compound, source, volume thermal expansion coefficient [10⁻⁶/K]
MoO3 (195 to 294 K), lab-measured, 70
"Pb (Fm-3m, fcc, near room temperature)", lab-measured, 87